Reported measurements

- (In0.36Ga0.64)2O3 (film, direct, co-sputtered on glass, spectroscopic ellipsometry): optical gap (measured) 4.02 eV
- ZnSe (film, 37 nm thick, sputtered at 60 W, ellipsometry): optical gap (measured) 2.56 eV
- CdSb (orthorhombic, p-type, optical absorption, 297 K): optical gap (measured) 0.46 eV
- BiOBr (powder, diffuse reflectance): optical gap (measured) 2.92 eV
- Ba0.5Sr0.5TiO3 (film, spin-coated at 8000 rpm on Si(100), annealed 850 C, reflectance Tauc plot): optical gap (measured) 3.2 eV
- SnO2 (film, direct allowed, 373 nm thick on quartz, UV-VIS transmission Tauc plot): optical gap (measured) 3.56 eV
- Ga2Se3 (β, indirect, 77 K): optical gap (measured) 2.04 eV
- In2O3 (film, optical absorption edge, 298 K): optical gap (measured) 3.75 eV
- Mn2V2O7 (film, indirect, Tauc plot): optical gap (measured) 1.62 eV
- PtS (direct, 300 K): optical gap (measured) 0.8 eV
- TiO2 (amorphous, film): optical gap (measured) 3.5 eV
- Zn0.35Ni0.65O (Fm-3m, film, NaCl structure, PLD film on quartz, composition approximate from XPS, UV-VIS/NIR absorption): optical gap (measured) 3.3 eV
- In2O3 (powder, direct optical gap, from level below valence band top, UV-visible DRS): optical gap (measured) 3.09 eV
- CdO (film, 0.1 M% Cr-doped, SILAR-grown): optical gap (measured) 2.63 eV
- ZnO (intrinsic absorption edge, 298 K): optical gap (measured) 3.18 eV
- BiOCl (powder, hierarchical microcrystals of nanoplates, 31 nm primary particles, diffuse reflectance): optical gap (measured) 3.26 eV
- Ge32Se64Te4 (amorphous, film, optical transmission): optical gap (measured) 1.58 eV
- TiO2 (film, anatase, undoped, direct-gap Tauc analysis, UV-Vis Tauc plot): optical gap (measured) 3.23 eV
- In2O3 (film, direct, Zn-doped, 3 at.% Zn/In in solution, Tauc plot): optical gap (measured) 3.49 eV
- CdSe (P63mc, wurtzite, direct, 300 K): optical gap (measured) 1.73 eV
- In2O3 (film, 3.2e+19 carriers per cm³, Sn-doped (ITO), direct, from alpha^2 plot, approximate, optical absorption): optical gap (measured) 3.7 eV
- CdSe (film, hexagonal, direct-gap extrapolation of alpha^2; Cd-rich film, UV/Vis absorption): optical gap (measured) 1.7 eV
- YHO (film, fcc, direct allowed transitions, approximate value): optical gap (measured) 3.6 eV
- CdS (film, cubic (zincblende), chemical bath deposited on glass, as deposited, optical transmission and reflection, 298 K): optical gap (measured) 2.45 eV
- NiO (film, undoped, nominally NiOx, e-beam evaporated, approximate value, Tauc plot): optical gap (measured) 3.7 eV
- As2SeTe2 (amorphous, absorption gap extrapolated to 0 K): optical gap (measured) 1.2 eV
- AlN (film, direct, laser-deposited in vacuum at 800 C, ellipsometry): optical gap (measured) 6.2 eV
- Bi2Sn2O7 (powder, direct-transition Tauc plot, UV-vis diffuse reflectance): optical gap (measured) 2.79 eV
- NiO (film, approximate, thin film): optical gap (measured) 3.25 eV
- Bi2S3 (Pnma, orthorhombic, optical absorption, 300 K): optical gap (measured) 1.3 eV
- TiO2 (I41/amd, powder, anatase, diffuse reflectance spectroscopy): optical gap (measured) 3.27 eV
- SnO2 (film, poorly conductive film, optical absorption edge): optical gap (measured) 3.71 eV